Values from experiment

compound, source, heat capacity [J/(mol K)]
"Mg(OH)2 (brucite, 298 K)", measured, 77.03
CoCO3 (298 K), measured, 80.1
MnTiO3 (298 K), measured, 99.82
KBr (rocksalt), measured, 52.36
"Si3N4 (ceramic, hot-pressed, 298 K)", measured, 100
Zn (298 K), measured, 25.287
"HgS (α (cinnabar), 298 K)", measured, 48.8
Al (298 K), measured, 24.32
LiCl (298 K), measured, 51
VBr3 (298 K), measured, 101.65
"RbCl (Fm-3m, rock-salt, 298 K)", measured, 51.21
AgCl, measured, 54.6
Mn2TiO4 (298 K), measured, 144.59
As2S3 (298 K), measured, 116
CaNa(PO3)3 (crystalline fiber), measured, 240
"GaAs (F-43m, zincblende, 300 K)", measured, 47